Measured properties

- PbFe12O19 (P63/mmc, hexagonal M ferrite): Curie temperature (experimental) 724 K
- Ba3Zn2Fe24O41 (Z-type): Curie temperature (experimental) 633 K
- MnFe2O4 (Fd-3m, film, spinel, epitaxial on MgO, alternating-target laser ablation, inversion 35%): Curie temperature (experimental) 475 K
- La0.1Pr0.6Ca0.3MnO3: Curie temperature (experimental) 80 K